Energy gap
- YMo6Se8: 0 eV
- Mo6I2S6: 0 eV